| formula | refractive index, measured |
|---|---|
| Zn3(PO4)2(H2O)4 (at 589 nm, α-hopeite, middle principal value) | 1.591 |
| KGa(SO4)2(H2O)12 (at 589 nm) | 1.4653 |
| Rb2UO2(SO4)2(H2O)2 (at 589 nm, middle principal value) | 1.572 |
| CaSiO3 (at 589 nm, wollastonite (triclinic), least principal value) | 1.62 |
| CaMgSi2O6 (at 589 nm, diopside, greatest principal value) | 1.699 |
| CaU(UO2)2(CO3)O4(OH)(H2O)7 (P212121, at 589 nm, wyartite, middle principal value) | 1.89 |
| SiO (film, nominal value) | 1.9 |
| Ca2OBr2(H2O)3 (at 589 nm, greatest principal value) | 1.645 |
| Ca4(AlO2)8(SiO2)8(H2O)16 (at 589 nm, gismondine, middle principal value) | 1.539 |
| NiAs (at 589 nm, in the basal plane) | 2.11 |
| Bi2O3 (at 589 nm, monoclinic) | 2.45 |
| CuSO4(H2O)5 (at 589 nm, chalcanthite) | 1.53 |
| GeSe4 (amorphous, at 1550 nm) | 2.48 |
| Ca3Fe2(SiO4)3 (at 589 nm, andradite garnet) | 1.895 |
| KCl (at 883.08 nm) | 1.4814 |
| Na2Fe2Al(PO4)3 (at 589 nm, wyllieite, middle principal value) | 1.691 |
| ZnCO3 (at 589 nm, smithsonite, in the basal plane) | 1.849 |
| LiYF4 (at 546.1 nm, undoped, along c) | 1.4783 |
| UO3(H2O)2 (at 589 nm, middle principal value) | 1.73 |
| SiO (film, approximate, at midpoint of transparency range) | 1.95 |
| P2O5 (at 589 nm, along c) | 1.471 |
| SiO2 (at 514 nm, quartz, in the basal plane) | 1.54 |
| BP (F-43m, at 488 nm, zincblende, 298 K) | 3.32 |
| Na3AlF6 (at 589 nm, cryolite, approximate single value) | 1.34 |